The accepted value for the band gap of PbGd2Te4 is 0.46 eV. E_g(Ag2PbSiS4) = 1.87 eV. Pb2NbO2(SeO3)2Cl is characterized by a band gap of approximately 3.67 eV. Pb2Nb2Se4O15 is a wide-gap material with a band gap of 3.15 eV.